Reported measurements

| compound | Curie temperature [K], measured |
|---|---|
| (Cr0.95Mn0.05)2GeC (polycrystal, MAX phase, higher of two transitions, from Mn-rich regions; annealed at 1200 C, furnace cooled) | 286 |
| Fe0.9525Co0.0475 | 1093 |
| Co2CrAl (polycrystal, B2, not annealed) | 340 |
| Mn3O4 (tetragonally distorted spinel, canted ferrimagnet, printed as T_N) | 42 |
| FePt (P4/mmm, CuAu type, ordered state) | 750 |
| Ni47Mn32Ga21 (polycrystal) | 365 |
| Pt0.974Co0.026 | 39 |
| Pr0.65Sr0.15Ca0.2MnO3 (Pnma, polycrystal, orthorhombic perovskite, in 0.05 T) | 201 |